Reported measurements

Experiment gives Na2BaTi2(Si2O7)2 (batisite) a unit cell of a = 10.41 Å, b = 13.85 Å, c = 8.06 Å.